Measured properties

composition & method & volume thermal expansion coefficient [10⁻⁶/K] \\
\hline
Pb0.4Bi0.6Ti0.4Fe0.6O3 (average below Curie point) & experiment & -39.2 \\
Te & experiment & 53 \\
Sn (273 to 373 K) & experiment & 68.8 \\
SiO2 (amorphous, fused quartz, 273 K) & experiment & 1.5 \\
Gd (P63/mmc, α, hcp, 373 K) & experiment & 28.2 \\
BeO (300 K) & experiment & 17.8 \\
Al2SiO5 (Pnnm, andalusite, 298 to 1273 K) & experiment & 24.8 \\
LiF (Fm-3m, NaCl type, 298 K) & experiment & 102 \\
TiO2 (Pbca, brookite, 1173 K) & experiment & 24 \\
TaVO5 (Pnma, orthorhombic, 293 to 873 K) & experiment & -8.92 \\
ZrO2 (monoclinic) & experiment & 24 \\
NaCl (600 K) & experiment & 148 \\
Ti (800 K) & experiment & 32.8 \\
NH4Cl (solid, mean over range, 195 to 292 K) & experiment & 280 \\
Rh (three times linear coefficient) & experiment & 26 \\
GaPO4 (F-43m, high cristobalite, cubic, above transition at 605 C) & experiment & 21.4 \\